Q: What core-level binding energy has been measured for KIO4 (2p3/2, charging-corrected, relative to vacuum, for K)?
A: 298 eV.

Q: What core-level binding energy has been measured for Au (4p1/2, for Au)?
A: 642.5 eV.

Task: give the experimental result for MoS2 (2H, 3d5/2, approximate, for Mo).
Answer: core-level binding energy 229.5 eV

Q: What core-level binding energy has been measured for I (4d3/2, from valence band top, for I)?
A: 50.6 eV.